Measured properties

formula	unit cell (experimental)
CdAl12O19	a = 5.63 Å, c = 22.58 Å